Laboratory data

## Fe (for Fe)
Experimental results
effective paramagnetic moment: 3.13 μB

## UPtGa5 (Curie-Weiss fit above 500 K, for U, along [001])
Experimental results
effective paramagnetic moment: 3.5 μB

## CeMg3 (Fm-3m, BiF3 type, Curie-Weiss fit above 200 K, for Ce, along [100])
Experimental results
effective paramagnetic moment: 2.61 μB

## CsNiO4.5 (for Ni)
Experimental results
effective paramagnetic moment: 2.9 μB